Experiments find that MoBr4 (for Mo, 293 K) has an effective paramagnetic moment of 1.3 μB.

Experiment gives GdAl1.55Ni0.45 (for Gd) an effective paramagnetic moment of 8.73 μB.

Experiment gives PuGa3 (R-3m, rhombohedral, modified Curie-Weiss fit, for Pu) an effective paramagnetic moment of 0.8 μB.

Experiment gives TbCd (Pm-3m, CsCl type, sample with excess rare earth, for Tb) an effective paramagnetic moment of 9.2 μB.